Values from experiment

composition & method & Debye temperature [K] \\
\hline
Al2O3 & experiment & 1047 \\
Al (limit T to 0 K, calorimetric) & experiment & 428 \\
W (high-temperature value, T > theta/5, calorimetric) & experiment & 315 \\
Si (limit T to 0 K, calorimetric) & experiment & 645 \\
H2 (solid, para-hydrogen, fit at T near theta/2, calorimetric) & experiment & 115 \\
Nb3Ge (Pm-3n, A15, calorimetric) & experiment & 304 \\
Ni45Co5Mn36.5In13.5 (martensite (M phase), calorimetric) & experiment & 361 \\
Co (high-temperature value, from lattice heat capacity) & experiment & 385 \\
Mg (fitted from about one third of Debye temperature up to it, resistivity) & experiment & 340 \\
Cu (calorimetric) & experiment & 331 \\
As (low-temperature limit, near 0 K, calorimetric) & experiment & 282 \\
Y (at T about half the Debye temperature, calorimetric) & experiment & 230 \\